Measurements on Be3Al2Si6O18 (P6/mcc, beryl) yield a unit cell of a = 9.21 Å, c = 9.19 Å.
By experiment, one obtains for Li2UO4 (orthorhombic) a unit cell of a = 6.06 Å, b = 5.13 Å, c = 10.52 Å.
By experiment, one obtains for Li (α (bcc), 293 K) a unit cell of a = 3.5 Å.
By experiment, one obtains for MnSn2 (I4/mcm, CuAl2 (C16) type) a unit cell of c = 5.45 Å.
By experiment, one obtains for USbSe (P4/nmm, ZrSiS type) a unit cell of a = 4.17 Å, c = 8.68 Å.
By experiment, one obtains for Li2MnO3 (powder, monoclinic C/2m) a unit cell of a = 4.93 Å, b = 8.54 Å, c = 5.03 Å.
Measurements on Ca3Si6O15(H2O)8 (nekoite) yield a unit cell of a = 7.6 Å, b = 7.32 Å, c = 9.86 Å.
By experiment, one obtains for RhP2 (arsenopyrite, 298 K) a unit cell of b = 5.8 Å.
Measurements on Cs2CuCl4 (tetragonal) yield a unit cell of a = 5.26 Å.
By experiment, one obtains for Fe1.5Ti1.5O5 (pseudobrookite, 298 K) a unit cell of a = 9.79 Å, b = 9.99 Å, c = 3.74 Å.
Measurements on FeNb3Se10 yield a unit cell of a = 9.21 Å.
Measurements on BrF3 (solid, 148 K) yield a unit cell of a = 6.61 Å, b = 7.35 Å, c = 5.34 Å.
Measurements on ClF5 (S II orthorhombic) yield a unit cell of a = 6.17 Å, b = 7.22 Å, c = 7.66 Å.
By experiment, one obtains for CaAl12O19 (P63/mmc, hexagonal) a unit cell of a = 5.54 Å, c = 21.83 Å.
Measurements on CaAl2O4 (monoclinic) yield a unit cell of a = 8.7 Å, b = 8.09 Å, c = 15.21 Å.
Measurements on CsUF7 (cubic, 298 K) yield a unit cell of a = 5.51 Å.
By experiment, one obtains for LiTl (Pm-3m, CsCl type) a unit cell of a = 3.42 Å.
Measurements on Cu3(AsO4)2 (monoclinic) yield a unit cell of a = 5.39 Å, b = 11.64 Å, c = 5.08 Å.
Measurements on DyAsO4 (orthorhombic distorted zircon, below the Jahn-Teller transition temperature) yield a unit cell of a = 7.08 Å, b = 7.05 Å, c = 6.31 Å.
By experiment, one obtains for BaBiTe3 a unit cell of a = 4.61 Å, b = 17.04 Å, c = 18.3 Å.
Measurements on U2OsAl3 (P63/mmc, MgZn2 type) yield a unit cell of a = 5.38 Å, c = 8.48 Å.
By experiment, one obtains for Mn (face-centred tetragonal) a unit cell of a = 3.77 Å.
By experiment, one obtains for LaSbTe3 (R-3m, Bi2Te2S type) a unit cell of c = 29.42 Å.
Measurements on NaMoP2O7 (NaFeP2O7 (II) type) yield a unit cell of a = 7.42 Å, b = 8.11 Å, c = 9.76 Å.
By experiment, one obtains for FeO(OH) (lepidocrocite) a unit cell of b = 12.5 Å.
Measurements on Ag3AsS3 (R3c, proustite) yield a unit cell of a = 10.76 Å, c = 8.66 Å.
By experiment, one obtains for U (γ, cI2) a unit cell of a = 3.52 Å.
By experiment, one obtains for HgBa2CuO4 (Hg-1201) a unit cell of a = 3.86 Å, c = 9.5 Å.
By experiment, one obtains for Eu (Im-3m, A2) a unit cell of a = 4.59 Å.
Measurements on Li3NiCoMnO6 (R-3m, α-NaFeO2 type) yield a unit cell of a = 2.86 Å, c = 14.23 Å.
By experiment, one obtains for KPO3 (monoclinic) a unit cell of a = 14.07 Å, b = 4.55 Å, c = 10.33 Å.
By experiment, one obtains for V0.57C0.43 (Fm-3m, NaCl type, carbon-poor limit of VC phase, approximate composition) a unit cell of a = 4.14 Å.